| formula | density [g/cm³], experimental |
|---|---|
| Cs3GdBr6 (Ce-doped) | 4.14 |
| Si3N4 (ceramic, hot pressed, given as specific gravity) | 3.2 |
| YN (cubic) | 5.87 |
| Tc (hcp, 298 K) | 11.496 |
| Al2O3 (R-3c, ceramic, corundum, 99.9% purity) | 3.98 |
| CaZnSiO3(OH)2 (Cc, clinohedrite, calculated from unit cell) | 3.25 |
| Gd3Sc2Ga3O12 (garnet, undoped, 300 K) | 6.439 |
| MgSiO3 (clinoenstatite, specific gravity) | 3.19 |
| MgSiO3 (enstatite, fully dense reference density) | 3.206 |
| NaAl3(PO4)2(OH)4(H2O)2 (wardite, tetragonal) | 2.81 |
| Na (298 K) | 0.9674 |
| Rb2Cu(SO4)2(H2O)6 (P21/c) | 2.57 |